Laboratory data

composition	Curie-Weiss temperature (experimental) [K]
Co2NbSn (Fm-3m, L2_1)	124
CuCr2Se4 (Fd-3m, spinel)	465